{"formula": "Na2MoO4", "source": "measured", "melting point [°C]": 692}